Experimental results

formula	activation energy of diffusion (measured) [eV]
InSb (for In, 748 to 790 K)	4.3
InSb (for Cu)	1.1
FeTi (Pm-3m, CsCl type, low H concentration, for H)	0.49
TiO2 (P42/mnm, rutile, volume diffusion, for Ti)	2.5
GaAs (low doping, neutral-vacancy term, for S)	2.6
Fe (for C)	0.87
Fe (ferrite, for Al)	2.5
GaSb (for Ga, 923 to 973 K)	3.1
Ge (approximate value, for P, 923 to 1173 K)	2.5
InP (intrinsic, for P, 1123 to 1273 K)	5.7
Fe (for Cu, 1198 to 1323 K)	2.8
Mg (for Mg, along c)	1.4
Mo (bcc, for Mo)	4.5
PbSe (for Ag, 673 to 1123 K)	0.35
Ag (for Ag, 1023 to 1198 K)	2
Nb (bcc, for O)	1.2